Measured properties

## TiC (film, typical coating value)
Lab-measured results
Young's modulus: 450 GPa

## BeO (ceramic, 99.5% BeO)
Lab-measured results
Young's modulus: 344 GPa

## Mg (polycrystal, extruded from cast billet, longitudinal, 298 K)
Lab-measured results
Young's modulus: 45 GPa

## ZnS (Irtran 2, 298 K)
Lab-measured results
Young's modulus: 96.5 GPa

## Al (fcc, derived from single-crystal elastic constants, along [110])
Lab-measured results
Young's modulus: 72.6 GPa

## Fe0.938Si0.062 (3.2% Si by weight, along [111])
Lab-measured results
Young's modulus: 255 GPa

## Pt (annealed, 473 K)
Lab-measured results
Young's modulus: 159.3 GPa

## SiO2 (amorphous, quartz glass fibre)
Lab-measured results
Young's modulus: 78 GPa

## La0.5Sr0.5Co0.5Fe0.5O3 (ceramic, oxygen-deficient, 3-delta)
Lab-measured results
Young's modulus: 131 GPa

## Al2SiO5 (Pnma, sillimanite)
Lab-measured results
Young's modulus: 235.9 GPa

## SiO2 (amorphous, Type V, dry synthetic)
Lab-measured results
Young's modulus: 70 GPa

## V (873 K)
Lab-measured results
Young's modulus: 120 GPa

## B4C (ceramic, hot pressed)
Lab-measured results
Young's modulus: 450 GPa

## B4C (ceramic)
Lab-measured results
Young's modulus: 460 GPa

## Fe (along [100])
Lab-measured results
Young's modulus: 131 GPa

## ZrO2 (ceramic, cubic)
Lab-measured results
Young's modulus: 186 GPa

## Re (P63/mmc, hcp (A3))
Lab-measured results
Young's modulus: 465.82 GPa

## SiC (polycrystal, β, CVD material)
Lab-measured results
Young's modulus: 490 GPa

## Al2O3 (ceramic, sintered, 5% porosity)
Lab-measured results
Young's modulus: 365 GPa

## Fe (derived from single-crystal elastic compliances, along [111])
Lab-measured results
Young's modulus: 272.7 GPa

## Fe (polycrystal, annealed)
Lab-measured results
Young's modulus: 213.49 GPa

## ZrSiO4 (I41/amd, zircon, 1423 K)
Lab-measured results
Young's modulus: 100 GPa

## C (amorphous, sp3 amorphous carbon, bulk, synthesised at high pressure)
Lab-measured results
Young's modulus: 1182 GPa

## Fe (electrolytic iron)
Lab-measured results
Young's modulus: 200 GPa